Values from experiment

TiO2 (I41/amd, powder, anatase, 523 K) | lab-measured | unit cell a = 3.789 Å, c = 9.544 Å
CuEr3SiS7 (hexagonal) | lab-measured | unit cell a = 9.793 Å
Na2SrSiS4 (trigonal) | lab-measured | unit cell a = 23.486 Å, c = 6.876 Å
SrCr6Fe6O19 (P63/mmc, magnetoplumbite, along c, 298 K) | lab-measured | unit cell c = 22.77 Å
ThGeS (powder, tetragonal) | lab-measured | unit cell c = 17.12 Å
YBa2Cu3O7 (orthorhombic, oxygen content 7-delta) | lab-measured | unit cell a = 3.82 Å, b = 3.89 Å, c = 11.68 Å
BaFeF4 (BaZnF4 type) | lab-measured | unit cell a = 4.238 Å, b = 14.837 Å, c = 5.829 Å
PbVS3 (monoclinic, nominal formula of misfit layer compound) | lab-measured | unit cell a = 5.719 Å, b = 5.76 Å, c = 23.924 Å
HSbO3 (powder, monoclinic, ion-exchanged from LiSbO3, about 0.12 H2O) | lab-measured | unit cell a = 8.676 Å, b = 4.752 Å, c = 5.263 Å
Cd0.32Hg0.68Te | lab-measured | unit cell a = 6.466 Å
Zn8Be6Si6O24S2 (P-43n, genthelvite) | lab-measured | unit cell a = 8.109 Å
SrW0.5Ni0.5O3 (perovskite, cubic, above 300 C) | lab-measured | unit cell a = 7.908 Å
Pa (tetragonal, 298 K) | lab-measured | unit cell a = 3.925 Å, c = 3.238 Å
Na3In(PO4)2 (α (low-temperature, monoclinic), alternative cell setting) | lab-measured | unit cell a = 5.141 Å, b = 18.197 Å, c = 7.136 Å
BaTiO3 (P4mm, tetragonal, phase stable 278-393 K) | lab-measured | unit cell a = 3.995 Å, c = 4.034 Å
SrFe12O19 (P63/mmc, powder, M-type hexagonal, heated at 650 C, alpha-Fe2O3 also present, 298 K) | lab-measured | unit cell a = 5.883 Å, c = 23.049 Å
Ca10Mg0.8(SiO4)3.4(AlO4)0.6O2Cl (I-42m, alinite) | lab-measured | unit cell a = 10.46 Å, c = 8.6 Å
FeSe (P4/nmm, β, PbO structure, slight Fe excess) | lab-measured | unit cell a = 3.762 Å, c = 5.502 Å
CeCo0.83Si2.17 (CeNiSi2 type) | lab-measured | unit cell a = 4.143 Å, b = 16.505 Å, c = 4.076 Å
MoC (hexagonal) | lab-measured | unit cell a = 2.9 Å, c = 2.81 Å
Ti5Ge3 (P63/mcm, D8_8) | lab-measured | unit cell a = 7.54 Å, c = 5.22 Å
Ti2InN (211 MAX phase) | lab-measured | unit cell a = 3.07 Å, c = 13.97 Å
LaGa0.95Mg0.05O3 (orthorhombic) | lab-measured | unit cell a = 5.526 Å, b = 5.494 Å, c = 7.778 Å
Ca3(SO3)2(SO4)(H2O)12 (R-3c, orschallite) | lab-measured | unit cell a = 11.35 Å, c = 28.321 Å